Reported measurements

composition, source, reflectance [%]
"Ir (at 556 nm, cubic, natural mineral grain)", experimental, 82
"Ag3AuSe2 (at 660 nm, fischesserite)", experimental, 35
"Rh (at 1600 nm, specular, Coblentz and Stair data)", experimental, 89
"Hg6Si2O7 (at 400 nm, edgarbaileyite)", experimental, 17
"PdAsSe (at 470 nm, kalungaite, in air, natural mineral)", experimental, 48
Sn (at 630 nm), experimental, 82
"Cu6Hg3Sb4S12 (at 540 nm, gruzdevite)", experimental, 33
"Pb10Ag3Sb11S28 (Pnma, at 640 nm, owyheeite, R2, higher of two polarisations)", experimental, 42